Measured properties

formula	cohesive energy (experimental) [kJ/mol]
P (enthalpy of atomization at 298.15 K, 298.15 K)	314.6
Bi (standard enthalpy of atomization, 298 K)	210
Sr (standard enthalpy of atomisation, 298 K)	164
Zr (standard enthalpy of atomisation from the element's standard state, not 0 K energy)	599
Si (0 K)	446
Co (enthalpy of atomisation at 298 K, 298 K)	424.7
B (enthalpy of sublimation)	572.7
Pr (enthalpy of atomisation at 298 K, not 0 K, 298 K)	356.9
B (R-3m, β-rhombohedral, enthalpy of sublimation)	570
C (standard enthalpy of atomisation, not 0 K, 298 K)	716.67
Mg (standard enthalpy of atomization at 25 C, most stable form, 298 K)	150.2
U (enthalpy of atomisation)	523
W (enthalpy of atomization from standard state, 298 K)	860
Mo (enthalpy of sublimation)	664
Os (enthalpy of formation of monatomic gas)	791
S (monoclinic, atomization enthalpy at 298 K, 298 K)	278.5